Cu8GeS6 (α, orthorhombic, from X-ray cell) | experimental | density 5.358 g/cm³
Fe2TeO6(H2O)3 (cuzticite, X-ray density) | experimental | density 4.01 g/cm³
K2CdSnS4 (monoclinic, calculated from lattice parameters) | experimental | density 3.209 g/cm³
GaCeS3 | experimental | density 3.97 g/cm³
LuF3 (Ce-doped) | experimental | density 8.3 g/cm³
Sc (P63/mmc, hcp) | experimental | density 3 g/cm³
Cu0.903Zn0.097 | experimental | density 8.8 g/cm³
Ho (P63/mmc, α, hcp, 293 K) | experimental | density 8.796 g/cm³
FeWO4 (ferberite, natural mineral, specific gravity) | experimental | density 7.51 g/cm³
GaPO4 (trigonal) | experimental | density 3.567 g/cm³
PrB6 | experimental | density 4.84 g/cm³
BiF3 (Fm-3m, cubic D03 type) | experimental | density 8.73 g/cm³